Ag (fcc, dilute limit, for H) was studied experimentally, and its diffusion prefactor D0 equals 0.01 cm²/s.

As measured, Si (apparent, vacancy-controlled interstitial-substitutional mechanism assumed, for Ni, 723 to 1073 K) is found to have a diffusion prefactor D0 of 0.1 cm²/s.

As measured, Si (negative-vacancy component, scales with n/ni, for Sb) is found to have a diffusion prefactor D0 of 15 cm²/s.

Zr (Im-3m, β (bcc), low-temperature term of two-exponential fit, for Zr) was studied experimentally, and its diffusion prefactor D0 equals 8.5e-05 cm²/s.

As measured, InAs (for Zn, 873 to 1173 K) is found to have a diffusion prefactor D0 of 0.0042 cm²/s.

As measured, Si (for Ge) is found to have a diffusion prefactor D0 of 310 cm²/s.

As measured, Ni (interdiffusion, 0-0.7 at.% Al, for Al, 1373 to 1553 K) is found to have a diffusion prefactor D0 of 1.87 cm²/s.

Pu (ε (bcc), for Pu) was studied experimentally, and its diffusion prefactor D0 equals 0.003 cm²/s.

V (polycrystal, for C, 1118 to 1403 K) was studied experimentally, and its diffusion prefactor D0 equals 0.0049 cm²/s.

As measured, Ge (surface P concentration below intrinsic carrier density, for P, 873 to 1023 K) is found to have a diffusion prefactor D0 of 330 cm²/s.

As measured, NiS (for Ni, in the basal plane, 998 to 1153 K) is found to have a diffusion prefactor D0 of 0.0085 cm²/s.

Na (for In, 293 to 363 K) was studied experimentally, and its diffusion prefactor D0 equals 1.8 cm²/s.

Pt (for O, 1708 to 1777 K) was studied experimentally, and its diffusion prefactor D0 equals 9.3 cm²/s.

W (for N, 1673 to 2273 K) was studied experimentally, and its diffusion prefactor D0 equals 0.0024 cm²/s.

Fe (polycrystal, α, paramagnetic, for Co, 1103 to 1161 K) was studied experimentally, and its diffusion prefactor D0 equals 9.5 cm²/s.

GaAs (for S) was studied experimentally, and its diffusion prefactor D0 equals 10.9 cm²/s.

As measured, InP (semi-quantitative, D taken as depth squared/4t, S-doped Czochralski crystal, for S, 623 to 773 K) is found to have a diffusion prefactor D0 of 8200000 cm²/s.

Fe0.9891V0.0109 (polycrystal, γ, paramagnetic, for Fe, 1373 to 1573 K) was studied experimentally, and its diffusion prefactor D0 equals 0.53 cm²/s.

Cu0.72Zn0.28 (α, partial diffusion coefficient, for Zn, 973 to 1183 K) was studied experimentally, and its diffusion prefactor D0 equals 2.1 cm²/s.

Au (Fm-3m, fcc, for Au) was studied experimentally, and its diffusion prefactor D0 equals 0.107 cm²/s.

As measured, Si (intrinsic diffusivity, dilute doping, for P) is found to have a diffusion prefactor D0 of 3.85 cm²/s.

Fe (Fm-3m, γ, for Ti, 1348 to 1498 K) was studied experimentally, and its diffusion prefactor D0 equals 0.15 cm²/s.

Co (for Co) was studied experimentally, and its diffusion prefactor D0 equals 0.31 cm²/s.

SiO2 (amorphous, for B) was studied experimentally, and its diffusion prefactor D0 equals 1.7e-05 cm²/s.

As measured, Si (for Sb) is found to have a diffusion prefactor D0 of 13 cm²/s.

As measured, Fe0.918Si0.082 (polycrystal, for Fe, 1073 to 1573 K) is found to have a diffusion prefactor D0 of 0.5 cm²/s.

PbSe (for Ag, 673 to 1123 K) was studied experimentally, and its diffusion prefactor D0 equals 0.00074 cm²/s.

As measured, Ni (Fm-3m, fcc, for H) is found to have a diffusion prefactor D0 of 0.0048 cm²/s.

AlSb (for Zn) was studied experimentally, and its diffusion prefactor D0 equals 0.3 cm²/s.

U0.11Zr0.89 (polycrystal, for Zr, 1173 to 1338 K) was studied experimentally, and its diffusion prefactor D0 equals 0.12 cm²/s.

Si (amorphous, film, a-Si:H, 15.4 at.% H, n-type, 1e-2 PH3/SiH4 in gas, for H) was studied experimentally, and its diffusion prefactor D0 equals 0.0091 cm²/s.

TaNi (chemical interdiffusion in the compound, for Ni, 1423 to 1573 K) was studied experimentally, and its diffusion prefactor D0 equals 2.1 cm²/s.